Values from experiment

| compound | unit cell, lab-measured |
|---|---|
| K2Fe8Si6O20(OH)4 (three-layered monoclinic mica, synthetic aluminium-free biotite) | a = 5.43 Å, b = 9.4 Å, c = 30.49 Å |
| YbGaZn5O8 (R-3m, (1,5)-type) | a = 3.32 Å, c = 56.39 Å |
| Ca0.45Mg0.03Fe0.05Mn0.47SiO3 (johannsenite) | a = 9.9 Å, b = 9.1 Å, c = 5.27 Å |
| V (bcc) | a = 3.04 Å |
| Pb2GeSe4 (α, monoclinic) | a = 8.44 Å, b = 7.13 Å, c = 13.81 Å |
| AuCd (P31m, trigonal, 298 K) | a = 8.1 Å, c = 5.8 Å |
| Ca3Al2O6 (orthorhombic, stabilised with 3.7% Na2O) | a = 10.87 Å, b = 10.85 Å, c = 15.11 Å |
| Si3N4 (α) | a = 7.81 Å, c = 5.59 Å |
| SmZn11 (P6/mmm, hexagonal SmZn12 type, approximate composition, partially occupied sites) | a = 8.97 Å, c = 8.92 Å |
| GaN (P63mc, film, wurtzite, on sapphire) | a = 3.19 Å, c = 5.18 Å |
| Mg5Eu (EuMg5 type) | a = 10.39 Å, c = 10.74 Å |
| Ag | a = 4.08 Å |
| NaSmSe2 (R-3m, α-NaFeO2 type, hexagonal axes) | a = 4.2 Å, c = 20.8 Å |
| CrNb4Se8 (P63/mmc, powder, Co1/4NbSe2 type) | c = 12.57 Å |
| TlClO4 (cubic, H0_5 type, 553 K) | a = 7.67 Å |
| NH4B4O6F | a = 7.6 Å, b = 11.2 Å, c = 6.6 Å |
| N2H4 | a = 4.53 Å, b = 5.78 Å, c = 3.56 Å |
| CrEr2S4 (orthorhombic) | a = 12.55 Å, b = 12.48 Å, c = 7.54 Å |
| CaFe4Al8 (I4/mmm, ThMn12 type) | a = 8.85 Å, c = 4.89 Å |
| Nb2Co(P2O7)3 | a = 15.32 Å, b = 7.89 Å, c = 6.49 Å |
| CsNpF6 (R-3, rhombohedral, CsUF6 isostructural) | a = 8.02 Å, c = 8.39 Å |
| DyMg2 (P63/mmc, MgZn2 type (C14)) | a = 6.02 Å, c = 9.76 Å |
| Zr5Ge3 (P63/mcm, D8_8) | a = 8.01 Å |
| FeOCl (orthorhombic) | a = 3.76 Å, c = 3.31 Å |